Values from experiment

By experiment, one obtains for Al13Fe4 (θ, monoclinic) a unit cell of a = 15.49 Å, b = 8.08 Å, c = 12.48 Å. Measurements on Pu3Al (P4/mmm, SrPb3 type) yield a unit cell of a = 4.499 Å, c = 4.538 Å. By experiment, one obtains for Co (αCo (fcc)) a unit cell of a = 3.544 Å. Measurements on Cs2MnF5(H2O) (298 K) yield a unit cell of c = 4.26 Å.